Reported measurements

By experiment, one obtains for UB2 (298 K) a heat capacity of 13.693 cal/(mol K).